Measured properties

AgMg3 (ε, incongruent, peritectic) by measurement -> melting point 492 °C
LaCl3 by measurement -> melting point 862 °C
Re by measurement -> melting point 3162 °C
Mg5Gd (F-43m, Cd45Sm11 type, incongruent) by measurement -> melting point 642 °C
TiN (Fm-3m, rock-salt (B1), nitrogen loss reported on melting) by measurement -> melting point 2930 °C
PbSe by measurement -> melting point 1070 °C
Br (solid) by measurement -> melting point -7.3 °C
LiNbO3 by measurement -> melting point 1255 °C
K2Ca2(SO4)3 by measurement -> melting point 1004 °C
NaBr(H2O)2 by measurement -> melting point 50.2 °C
Pt0.826Rh0.174 by measurement -> melting point 1853 °C
InCl (red form) by measurement -> melting point 225 °C
UB2 (hexagonal, liquidus temperature) by measurement -> melting point 2440 °C
InP (congruent, under about 21 atm phosphorus vapour) by measurement -> melting point 1058 °C
RhF6 by measurement -> melting point 70 °C
Na3Al(SO4)3 by measurement -> melting point 646 °C